formula	electron mass (lab-measured) [m_e]
InAs (k = 0 minimum)	0.021
InSb	0.0137